Measured properties

Measurements on HgSe yield a gap (negative if inverted) of -0.07 eV.
Measurements on Sn (Fd-3m, α, 300 K) yield a gap (negative if inverted) of -0.413 eV.
By experiment, one obtains for HgTe (semimetal) a gap (negative if inverted) of -0.11 eV.
By experiment, one obtains for Cd3As2 (low temperature, from Kane-type band model analysis) a gap (negative if inverted) of -0.12 eV.
By experiment, one obtains for HgSe a gap (negative if inverted) of -0.2 eV.
Measurements on Cd3As2 yield a gap (negative if inverted) of -0.19 eV.